Laboratory data

## MgAl0.3Fe1.7O4 (ceramic, furnace cooled in flowing air, at 110 K, 110 K)
Measured results
saturation moment per atom: 0.177 μB

## CoS2 (Pa-3, pyrite)
Measured results
saturation moment per atom: 0.32 μB